Experimental results

compound & method & density [g/cm³] \\
\hline
CaAl2Si7O18(H2O)6 (heulandite, printed as specific gravity) & experiment & 2.2 \\
FeAl2(SO4)4(H2O)22 (P2/m, halotrichite) & experiment & 1.895 \\
PdSb (P63/mmc, sudburyite) & experiment & 9.41 \\
Pt (Fm-3m, fcc, 293 K) & experiment & 21.44 \\